Q: What mean surface energy has been measured for Y2O3 (cubic, surface enthalpy)?
A: 1.66 J/m².

Task: give the experimental result for Cr (1973 K).
Answer: mean surface energy 2.09 J/m²